Laboratory data

formula & method & refractive index \\
\hline
CdTe (mid-infrared) & experiment & 2.6 \\
LiNbO3 (at 532 nm, doped with 5% MgO, in the basal plane) & experiment & 2.3251 \\
SrTiO3 (at 5400 nm) & experiment & 2.0929 \\
Al(PO3)3 (amorphous, at 546.1 nm) & experiment & 1.531 \\
ZnCl2 (at 589 nm, hexagonal, along c, 298 K) & experiment & 1.713 \\
Ag (film, at 1500 nm, chemically deposited, 298 K) & experiment & 0.45 \\
SiO2 (amorphous, at 1550 nm, approximate value) & experiment & 1.45 \\
Bi (at 589 nm) & experiment & 1.78 \\